Experimental results

## BeAlSiO4(OH) (euclase, yellow light, middle principal value)
Experimental results
refractive index: 1.6553

## BaB2O4 (R3c, at 1064 nm, β, in the basal plane, 298 K)
Experimental results
refractive index: 1.655